Measured properties

| compound | activation energy of diffusion [eV], experimental |
|---|---|
| CsHSO4 (for H, 414 to 460 K) | 0.23 |
| Fe (δ, for Si) | 2.6 |